Laboratory data

| formula | superconducting temperature [K], measured |
|---|---|
| Tl2Ba2CaCu2O8 (tetragonal 2212) | 110 |
| U (β (tetragonal), metastable phase, extrapolated to zero Pt or Cr stabilizer concentration, approximate) | 0.8 |
| BaFe1.8Co0.2As2 (at 10% of normal-state resistance, uniform regions) | 22.1 |
| LuRu2 | 0.86 |
| H0.05Nb0.95 (cubic bcc) | 7.83 |
| HgBa2Ca2Cu3O8 (Hg-1223, as prepared, not oxygen annealed, approximate) | 125 |
| Ir3Y | 3.5 |
| Bi0.45PdSb0.55 | 3.7 |
| AlOs | 0.39 |
| SmFeAsO0.9F0.1 (1111) | 55 |
| TiN (Fm-3m, NaCl type, 4% vacancies) | 5.5 |
| MoC | 7.7 |
| CaRh2 (Laves) | 6.4 |
| Ca10(Pt4As8)(Fe2As2)5 | 38 |
| Nb3Sb (Pm-3n, A15, approximate value) | 0.2 |
| PbMo6S8 (Chevrel phase, approximate) | 14 |